Measured properties

Al (chemical diffusion, 0.015 at.% Be, for Be, 773 to 908 K) | experimental | activation energy of diffusion 39 kcal/mol
C (P63/mmc, graphite, pyrolytic graphite, near theoretical density, for U, along a) | experimental | activation energy of diffusion 115 kcal/mol
Ti (α, for Fe, 973 to 1123 K) | experimental | activation energy of diffusion 26.4 kcal/mol
Fe (for C, 1073 to 1373 K) | experimental | activation energy of diffusion 28.7 kcal/mol